Reported measurements

By experiment, one obtains for ZrBe13 (1033 K) a thermal conductivity of 28 W/(m K). Measurements on Cu (highest-purity specimen, 300 K) yield a thermal conductivity of 398 W/(m K). Measurements on Cu (conductor-grade copper, 293 K) yield a thermal conductivity of 386 W/(m K). Measurements on YAlO3 (Nd-doped laser crystal, 1 wt% Nd2O3) yield a thermal conductivity of 11 W/(m K). Measurements on Cu yield a thermal conductivity of 393 W/(m K). Measurements on SiO2 (amorphous, fused silica, 1073 K) yield a thermal conductivity of 2.3 W/(m K). Measurements on Cu (polycrystal, oxygen-free copper, 298 K) yield a thermal conductivity of 391 W/(m K). By experiment, one obtains for Sn (from fitted correlation, 200 K) a thermal conductivity of 73.233 W/(m K). By experiment, one obtains for Li (400 K) a thermal conductivity of 80.4 W/(m K). By experiment, one obtains for ZrCo0.9Ni0.1Sb (half-Heusler, n-type, approximate, 298 K) a thermal conductivity of 12 W/(m K). By experiment, one obtains for (Hf0.284Zr0.284Ce0.284Y0.074Gd0.074)O2 a thermal conductivity of 1.7 W/(m K). Measurements on Fe (polycrystal, Armco iron, commercial purity, 90 K) yield a thermal conductivity of 93.7 W/(m K). Measurements on Pt (400 K) yield a thermal conductivity of 71.6 W/(m K). By experiment, one obtains for Pt0.9Ir0.1 (composition converted from weight %, 273.15 K) a thermal conductivity of 30.936 W/(m K). By experiment, one obtains for Ag0.81In0.14Cd0.05 (15 mass% In, 5 mass% Cd, 473 K) a thermal conductivity of 70.3 W/(m K). Measurements on Al2O3 (ceramic, 99.5% alumina, sintered, not fully dense, 293 K) yield a thermal conductivity of 31.4 W/(m K). By experiment, one obtains for GaAs (2e+16 carriers per cm³, n-type, carrier density at 77 K, 150 K) a thermal conductivity of 105 W/(m K). By experiment, one obtains for Ge (100 K) a thermal conductivity of 232 W/(m K). Measurements on TiO2 (100 K) yield a thermal conductivity of 20 W/(m K). Measurements on Se (298 K) yield a thermal conductivity of 2.48 W/(m K). Measurements on Ti (673 K) yield a thermal conductivity of 19.51 W/(m K). Measurements on C (Fd-3m, diamond, type IIa, representative values, 200 K) yield a thermal conductivity of 4030 W/(m K). By experiment, one obtains for Ag (99.9% purity, 173.15 K) a thermal conductivity of 419.84 W/(m K). Measurements on Be (polycrystal, vacuum hot-pressed, hot extruded, 297 K) yield a thermal conductivity of 138 W/(m K). By experiment, one obtains for CaYAlO4 (Yb-doped, along a) a thermal conductivity of 3.6 W/(m K). Measurements on Pt0.442Rh0.558 (773 K) yield a thermal conductivity of 69 W/(m K). By experiment, one obtains for AlN (ceramic, sintered with 0.5% CaO-SiO2-based additive, 3.25 g/cm3) a thermal conductivity of 60 W/(m K). By experiment, one obtains for Zr (2000 K) a thermal conductivity of 33 W/(m K). Measurements on IrSb3 (Im-3, skutterudite, lattice part, 298 K) yield a thermal conductivity of 16 W/(m K). By experiment, one obtains for Au (1000 K) a thermal conductivity of 271 W/(m K). By experiment, one obtains for Si3N4 (ceramic, 1473 K) a thermal conductivity of 9.4 W/(m K). By experiment, one obtains for Mg (solid at melting point, 924 K) a thermal conductivity of 145 W/(m K).